Nb3Te4 is a metal (Eg = 0 eV). Nb5Ge3 is a metallic conductor, and has no band gap. NbS2 has no band gap: it is a metal. Tl3NbS4 is a semiconductor whose band gap is about 2.58 eV.